Values from experiment

| compound | shear modulus [GPa], measured |
|---|---|
| SrO (polycrystal, cubic, 293 K) | 59 |
| Ir (fcc, 293 K) | 210 |
| Ti2O3 (R-3c, α-Al2O3 type, Hill average of single-crystal constants, 300 K) | 93.92 |
| SiO2 (amorphous, vitreous silica, under 100 ppm water, 298 K) | 31.3 |
| Al2O3 (ceramic, 99.9% alumina, commercial grade) | 159 |
| Au (298 K) | 27.8 |
| W (averaged experimental value referred to 0 K, 0 K) | 153.96 |
| Dy2O3 (ceramic, extrapolated to zero porosity, 298 K) | 65 |
| Fe (cubic, 298 K) | 79.52 |
| Ge (Fd-3m, diamond, equals (C11-C12)/2) | 40.5 |
| PbS (Fm-3m, galena, isotropic average, 298 K) | 31.9 |
| Cr2TiAlC2 (ceramic) | 133 |